RhV3 is a metal, with no band gap.

Mg3(VO4)2 is known to have a band gap of 3.85 eV.